Some typical values of the band gap are 0 eV for B₂LuOs, 0.9 eV for OsAs₂, 0 eV for AsHfOs, 0 eV for B₂OsY, 0 eV for PrOs₄Sb₁₂ and 0.4 eV for OsP₄.